Laboratory data

Q: What activation energy of diffusion has been measured for Mo (for Nb, 2123 to 2623 K)?
A: 452.6 kJ/mol.

Task: give the experimental result for Al2O3 (for Fe, 1173 to 1473 K).
Answer: activation energy of diffusion 343.3 kJ/mol

Q: What activation energy of diffusion has been measured for Fe0.887O (53.0 at% O, for Fe, 1073 to 1383 K)?
A: 135 kJ/mol.

Q: What activation energy of diffusion has been measured for Al2O3 (α, intrinsic, for O, 1873 to 2073 K)?
A: 635.4 kJ/mol.

Task: give the experimental result for YBa2Cu3O6.25 (ceramic, chemical diffusion during oxygen uptake, starting composition O6.25, porous sample, assuming diffusion-limited uptake, for O).
Answer: activation energy of diffusion 111 kJ/mol

Task: give the experimental result for Fe0.5Ni0.5 (polycrystal, for Ni, 1286 to 1508 K).
Answer: activation energy of diffusion 322.8 kJ/mol

Task: give the experimental result for Co94Fe6 (1081 K to Curie temperature, for Fe).
Answer: activation energy of diffusion 273.3 kJ/mol

Task: give the experimental result for Al2Zr3 (interdiffusion, for Al, 1273 to 1573 K).
Answer: activation energy of diffusion 272.1 kJ/mol

Task: give the experimental result for KCl (for I, 770 to 920 K).
Answer: activation energy of diffusion 193 kJ/mol

Q: What activation energy of diffusion has been measured for ZnS (for Zn, 1223 to 1303 K)?
A: 314 kJ/mol.

Task: give the experimental result for Cr0.328Fe0.149Ni0.523 (polycrystal, for Cr, 1298 to 1548 K).
Answer: activation energy of diffusion 264.3 kJ/mol

Task: give the experimental result for Ag (second term of two-exponential fit, for Ag, 550 to 1228 K).
Answer: activation energy of diffusion 226.7 kJ/mol